Measured properties

formula & method & cohesive energy [kJ/mol] \\
\hline
Al (enthalpy of atomization at 298 K, 298 K) & experiment & 313.8 \\
V (sublimation enthalpy to atoms) & experiment & 515.5 \\
In (enthalpy of formation of gaseous atoms at 298 K, 298 K) & experiment & 238.1 \\
Ta (enthalpy of atomisation at 298 K, 298 K) & experiment & 781 \\
Al (enthalpy of atomization at 298 K, 298 K) & experiment & 314 \\
Al (atomization enthalpy at 0 K, 0 K) & experiment & 327 \\
NaOH (enthalpy of atomisation at 298 K, 298 K) & experiment & 999.75 \\
Na (atomisation enthalpy from standard state) & experiment & 108.2 \\
Os (enthalpy of atomization) & experiment & 789 \\
Ca (atomization enthalpy at 298 K, not 0 K, 298 K) & experiment & 177.8 \\
C (enthalpy of atomization at 298.15 K, 298.15 K) & experiment & 716.7 \\
Ho (hexagonal, heat of sublimation, 298 K) & experiment & 296.4 \\
Ce (heat of sublimation) & experiment & 417.2 \\
MgF2 (atomization energy of the solid, per formula unit) & experiment & 1471 \\
Cu (heat of sublimation) & experiment & 331 \\
Cd (heat of sublimation at 25 C, 298 K) & experiment & 112.2 \\
Lu (atomization enthalpy at 0 K, 0 K) & experiment & 428 \\
Ti (heat of atomization) & experiment & 470 \\
Na (standard enthalpy of atomisation) & experiment & 107.8 \\
Gd (standard enthalpy of atomization, 298 K) & experiment & 397.5 \\
Nb (heat of sublimation at 0 K, 0 K) & experiment & 722 \\
Al2O3 (standard enthalpy of atomisation, 298 K) & experiment & 3076 \\
Kr (Fm-3m, fcc, extrapolated to 0 K and zero pressure) & experiment & 11.2 \\
CsBr & experiment & 591 \\
Tm (standard enthalpy of atomisation) & experiment & 232.2 \\
Eu (0 K) & experiment & 177.1 \\
Ac (standard enthalpy of atomization) & experiment & 406 \\
Ir (standard enthalpy of atomization, 298 K) & experiment & 665 \\
Zr & experiment & 609.8 \\
Pb (heat of atomisation) & experiment & 195 \\
Cu (heat of sublimation at 298 K, 298 K) & experiment & 338 \\
Ag (atomisation enthalpy at 25 C, 298 K) & experiment & 284.9 \\